## Li1.11FePS3 (Fe(B) site, reduced iron, for Fe, 298 K)
Lab-measured results
quadrupole splitting: 0.52 mm/s

## YCo12B6 (18h site, doped with 0.5 wt% 57Fe, for Fe, 298 K)
Lab-measured results
quadrupole splitting: 0.58 mm/s

## N2H6FeF5 (powder, for Fe, 77 K)
Lab-measured results
quadrupole splitting: 0.412 mm/s

## Cu5FeS4 (bornite, for Fe, 80 K)
Lab-measured results
quadrupole splitting: 0.2 mm/s